Measured properties

compound, source, refractive index
"BaFeSi4O10 (P4/ncc, at 589 nm, gillespite, along c)", experimental, 1.619
"InPS4 (at 643.8 nm, in the basal plane)", experimental, 2.3495
"AgCl (long-wavelength electronic limit n_inf, extrapolated)", experimental, 2.002
"NH2SO3H (at 546.1 nm, middle principal value)", experimental, 1.563